[measured] Cr (film, at 1611 nm): refractive index = 3.66